Table 5. Energy gap of some solids
Material	E_g (eV)
Mg3(VO4)2	3.85
MgZn5	0
Mg3Al2Si3O12	8.7
AgMg	0